- La1.45Nd0.4Sr0.15CuO4 (oxygen content 4-y, for Nd): effective paramagnetic moment (measured) 3.9 μB
- MnSO4 (for Mn): effective paramagnetic moment (measured) 5.7 μB
- Dy3Ru4Al12 (P63/mmc, Gd3Ru4Al12 type, Curie-Weiss fit above 170 K, for Dy, along c): effective paramagnetic moment (measured) 10.1 μB
- TlCoF3 (for Co, 298 K): effective paramagnetic moment (measured) 4.49 μB
- MnB2 (for Mn): effective paramagnetic moment (measured) 2.3 μB
- MnTe2 (Pa-3, pyrite, C2, for Mn): effective paramagnetic moment (measured) 5.84 μB
- La4Ba2Cu2O10 (P4/mbm, for Cu): effective paramagnetic moment (measured) 1.66 μB
- ReCl4 (Curie-Weiss fit, no temperature-independent term subtracted, for Re, 220 to 300 K): effective paramagnetic moment (measured) 1.55 μB
- Mn(NH3)2(CN)2 (for Mn, 293 K): effective paramagnetic moment (measured) 6.38 μB
- Cs2VCl6 (for V, 293 K): effective paramagnetic moment (measured) 1.75 μB
- CoO (for Co): effective paramagnetic moment (measured) 5.1 μB
- Fe2O3 (amorphous, film, made by aerosol thermal decomposition, for Fe): effective paramagnetic moment (measured) 2.5 μB